Experimental results

According to lab measurements, GdAl1.9Ni0.1 has a Curie-Weiss temperature of 184 K.
According to lab measurements, Co0.4Zn1.6SnO4 (Fd-3m, spinel, fit 120-1100 K) has a Curie-Weiss temperature of -3 K.
In the laboratory, FeF3 (P6/mmm, hexagonal tungsten bronze, approximate value) shows a Curie-Weiss temperature of -600 K.
In the laboratory, CrAs0.9Sb0.1 (P63/mmc, NiAs type, fit above the MnP-type to NiAs-type transition) shows a Curie-Weiss temperature of -77 K.
In the laboratory, Mn1.2Mg0.6Al1.2O4 (Fd-3m, cubic spinel, from susceptibility at 80-340 K) shows a Curie-Weiss temperature of -273 K.
In the laboratory, Sm0.6Sr0.4MnO3 (fit above about 2Tc) shows a Curie-Weiss temperature of 194 K.
In the laboratory, UPb3 (Pm-3m, powder, AuCu3 type, approximate, fit above 400 K) shows a Curie-Weiss temperature of -170 K.
In the laboratory, Gd shows a Curie-Weiss temperature of 302.6 K.
According to lab measurements, Mn2As (P4/nmm, tetragonal) has a Curie-Weiss temperature of -1947 K.
According to lab measurements, Ce0.6Pr0.4Al2 has a Curie-Weiss temperature of 0 K.
In the laboratory, Li1.0Zn0.4Mn1.4Cr0.2O4 (Fd-3m, cubic spinel) shows a Curie-Weiss temperature of 44 K.
According to lab measurements, (MnCl)LaNb2O7 (polycrystal, fit above 160 K) has a Curie-Weiss temperature of -131 K.
According to lab measurements, CeRh3B2 has a Curie-Weiss temperature of -373 K.
In the laboratory, ErSi (Cmcm, CrB type) shows a Curie-Weiss temperature of -5 K.
In the laboratory, Ho (hexagonal, in the basal plane) shows a Curie-Weiss temperature of 88 K.
In the laboratory, CuSO4(H2O)5 (along perpendicular to tetragonal axis of Cu octahedron) shows a Curie-Weiss temperature of 2 K.